Values from experiment

Researchers measured Cu19As8 (koutekite, incongruent) and found that its melting point is 709 °C.
Researchers measured Sc and found that its melting point is 1530 °C.
Researchers measured BaCrO4 (orthorhombic) and found that its melting point is 1380 °C.
When Re (P63/mmc, hcp) is measured, the melting point is 3130 °C.
Researchers measured Ni(NO3)2(H2O)6 and found that its melting point is 56.7 °C.
Researchers measured Ge2Sb2Te5 and found that its melting point is 610 °C.
Researchers measured Pu3Rh4 (incongruent (peritectic)) and found that its melting point is 1310 °C.
When Rb3Sn(PSe5)(P2Se6) (monoclinic, incongruent) is measured, the melting point is 426 °C.
Researchers measured Ti5Si3 (rounded to nearest 100 °C) and found that its melting point is 2100 °C.
When Be2C (cubic) is measured, the melting point is 2127 °C.
When Sr(OH)2 is measured, the melting point is 512 °C.
When GaSb is measured, the melting point is 720 °C.
Researchers measured IrF5 and found that its melting point is 104.5 °C.
When Bi2Te3 (tellurobismuthite) is measured, the melting point is 588.5 °C.
When Si(OCN)4 (cyanate) is measured, the melting point is 34.5 °C.
When LaCrO3 is measured, the melting point is 2487 °C.